[experimental] K4Pt2(P2O5H2)4Br2(H2O)2 (I4/mmm): unit cell = a = 9.48 Å, c = 15.67 Å
[experimental] C12.6AuCl3 (stage 1 graphite intercalation compound, c-axis identity period (layer repeat)): unit cell = c = 6.8 Å